Values from experiment

According to lab measurements, P (cubic) has a melting point of 44.1 °C.

According to lab measurements, Mg2Al4Si5O18 (cordierite) has a melting point of 1468 °C.

In the laboratory, KAlSi3O8 (P-1, microcline, incongruent, forms leucite; complete at 1530 C) shows a melting point of 1170 °C.

In the laboratory, Mo3Si (Pm-3n, A15, β-W type) shows a melting point of 2030 °C.

According to lab measurements, Al6Si2O13 (ceramic, mullite) has a melting point of 1934 °C.

According to lab measurements, K3TiBr6 (congruent) has a melting point of 662 °C.

According to lab measurements, NaClO3 (cubic) has a melting point of 250 °C.

According to lab measurements, Li2In2GeS6 (monoclinic, congruent) has a melting point of 780 °C.

According to lab measurements, Dy (β) has a melting point of 1412 °C.

According to lab measurements, Te (hexagonal) has a melting point of 452 °C.

According to lab measurements, SiO2 has a melting point of 1726 °C.

In the laboratory, (Ge(H2PO2)2)3GeI2 shows a melting point of 120 °C.

In the laboratory, As2O3 (arsenolite (cubic)) shows a melting point of 274 °C.

In the laboratory, Sc2(WO4)3 shows a melting point of 1620 °C.

In the laboratory, Y shows a melting point of 1528 °C.

In the laboratory, NaSn9Pb9SbTe20 (polycrystal, cubic) shows a melting point of 864 °C.